Measured properties

According to lab measurements, Ir (at 4000 nm, polished, near-normal incidence) has a reflectance of 93.3 %.
According to lab measurements, PbS (at 600 nm, galena) has a reflectance of 41 %.
According to lab measurements, FeAs2 (löllingite, white light (3050 K source), relative to pyrite 54.5%, mean over orientations, 298 K) has a reflectance of 53.8 %.
In the laboratory, CaFe3Si2O8(OH) (at 580 nm, ilvaite, R2, maximum for polarised light) shows a reflectance of 9.8 %.
In the laboratory, Li (at 2296 nm) shows a reflectance of 98.4 %.
According to lab measurements, Ag (film, at 1938 nm) has a reflectance of 99.5 %.
According to lab measurements, Au (film, at 450 nm) has a reflectance of 39.7 %.
In the laboratory, Cu (film, at 1000 nm) shows a reflectance of 98 %.
According to lab measurements, ZnCr2O4 (Fd-3m, at 470 nm, zincochromite, spinel) has a reflectance of 12.2 %.
In the laboratory, PbCu4FeBiS6 (at 480 nm, miharaite, R1 of anisotropic section) shows a reflectance of 29.6 %.
In the laboratory, CuAuTe4 (at 640 nm, kostovite, R1, lower-reflectance polarisation) shows a reflectance of 52.5 %.
According to lab measurements, AgSbS2 (Cc, at 640 nm, miargyrite, R1, lower of two polarisations) has a reflectance of 25 %.
According to lab measurements, Bi2Se2Te (at 640 nm, skippenite, R1, lower reflectance of anisotropic section, natural sample) has a reflectance of 49.4 %.
According to lab measurements, Sr (at 600 nm, smooth surface, 298 K) has a reflectance of 71 %.
According to lab measurements, Ni (at 1600 nm, polished, measured in air, 294 K) has a reflectance of 77 %.
In the laboratory, Ag (film, at 220 nm) shows a reflectance of 28 %.
According to lab measurements, KCl (at 1060 nm, 298 K) has a reflectance of 4 %.
In the laboratory, Ni (at 500 nm) shows a reflectance of 60.8 %.
According to lab measurements, Pb9Sb8S21 (C2/c, at 640 nm, R2 polarisation) has a reflectance of 39.8 %.
According to lab measurements, Zn (at 589 nm, computed from measured optical constants) has a reflectance of 74 %.
According to lab measurements, CuFe2S3 (Fm-3m, at 580 nm, isocubanite) has a reflectance of 37.4 %.
According to lab measurements, Mo (at 488 nm) has a reflectance of 59 %.
According to lab measurements, Sb2S3 (at 546 nm, stibnite, along c) has a reflectance of 48.1 %.
In the laboratory, Be3Al2Si6O18 (at 22000 nm, beryl, natural crystal, South West Africa, along c) shows a reflectance of 58.5 %.
According to lab measurements, FeS2 (at 600 nm, marcasite, minimum) has a reflectance of 49 %.
According to lab measurements, Cu2FeSnS4 (I-42m, at 640 nm, stannite, R1, lower of two polarised values, natural mineral) has a reflectance of 28.8 %.
In the laboratory, Bi2Te3 (R-3m, at 580 nm, tellurobismuthite, R1 of bireflectance pair, polished section) shows a reflectance of 60.3 %.
In the laboratory, Rh (at 10000 nm, polished surface) shows a reflectance of 96 %.
In the laboratory, AgBiS2 (at 700 nm, matildite, R1, lower reflectance in polished section) shows a reflectance of 39.3 %.
According to lab measurements, Ca4Al2Fe2O10 (at 589 nm, brownmillerite, maximum of anisotropic reflectance) has a reflectance of 12.3 %.
In the laboratory, W (at 650 nm) shows a reflectance of 54 %.
According to lab measurements, Ni (at 589.3 nm, derived from measured optical constants) has a reflectance of 62 %.